Laboratory data

By experiment, one obtains for Ti (polycrystal, α, commercially pure grade, annealed) a Young's modulus of 105 GPa.